Sr0.7La0.3Fe11.7Co0.3O19 (P63/mmc, M-type hexaferrite) | experimental | density 5.19 g/cm³
CaS2O3(H2O)6 (triclinic, 289 K) | experimental | density 1.873 g/cm³
Cu3(CO3)2(OH)2 (P21/c, azurite, measured specific gravity) | experimental | density 3.77 g/cm³
Na | experimental | density 0.951 g/cm³
NaBePO4 (P21/c, beryllonite) | experimental | density 2.81 g/cm³
Cr3Si | experimental | density 6.54 g/cm³
AlF3 | experimental | density 3.1 g/cm³
Li (bcc, theoretical density from unit cell, 298 K) | experimental | density 0.534 g/cm³
Mg2(PO4)F (P21/c, wagnerite, natural mineral, minor Fe and Ca for Mg; specific gravity) | experimental | density 3.153 g/cm³
As (rhombohedral, 293 K) | experimental | density 5.72 g/cm³
ThCl4 (I41/a, tetragonal) | experimental | density 4.64 g/cm³
Na6Pd(SO3)4(H2O)2 (I41/a, tetragonal) | experimental | density 2.75 g/cm³